Measured properties

[lab-measured] Cu2O (polycrystal, for Zn, 1173 to 1323 K): diffusion prefactor D0 = 0.00052 cm²/s
[lab-measured] Ge (for P): diffusion prefactor D0 = 3.3 cm²/s
[lab-measured] InAs (for S, 873 to 1073 K): diffusion prefactor D0 = 6.78 cm²/s
[lab-measured] Be (P63/mmc, hcp, self-diffusion, for Be, in the basal plane): diffusion prefactor D0 = 0.52 cm²/s